Measured properties

Task: give the experimental result for Na0.855K0.045Ba0.1Nb0.9Ti0.1O3 (ceramic).
Answer: piezoelectric coefficient d33 104 pC/N

Q: What piezoelectric coefficient d33 has been measured for Sr2Na0.9K0.1Nb5O15 (ceramic, tungsten bronze, textured 86%, RTGG)?
A: 82 pC/N.

Task: give the experimental result for Bi0.67Ba0.33Fe0.67Ti0.33O3 (undoped).
Answer: piezoelectric coefficient d33 151 pC/N

Q: What piezoelectric coefficient d33 has been measured for BaTiO3 (ceramic, from oxalate co-precipitated powder, 298 K)?
A: 260 pC/N.

Q: What piezoelectric coefficient d33 has been measured for CaBi3.75Nd0.25Ti4O15?
A: 12 pC/N.

Q: What piezoelectric coefficient d33 has been measured for K0.475Na0.475Li0.05Nb0.95Ta0.05O3 (ceramic, perovskite, 298 K)?
A: 195 pC/N.

Task: give the experimental result for PbZn0.3Nb0.6Ti0.1O3 (ceramic, perovskite, sintered, 94-96% dense).
Answer: piezoelectric coefficient d33 200 pC/N

Task: give the experimental result for Pb(In0.12Mg0.14Nb0.4Ti0.34)O3.
Answer: piezoelectric coefficient d33 2200 pC/N

Task: give the experimental result for ZnO (bulk material, 300 K).
Answer: piezoelectric coefficient d33 11.7 pC/N

Task: give the experimental result for BaTiO3 (ceramic).
Answer: piezoelectric coefficient d33 419 pC/N

Q: What piezoelectric coefficient d33 has been measured for Pb(Zr0.53Ti0.47)O3 (ceramic, perovskite, poled at 50 kV/cm at 110-120 C, sintered pellet 95-98% dense, 298 K)?
A: 335 pC/N.

Q: What piezoelectric coefficient d33 has been measured for BaHf0.05Ti0.95O3 (ceramic)?
A: 305 pC/N.